[lab-measured] Ag (enthalpy of atomization from standard state, 298 K): cohesive energy = 285 kJ/mol
[lab-measured] Sm (enthalpy of sublimation at 298 K, 298 K): cohesive energy = 206.7 kJ/mol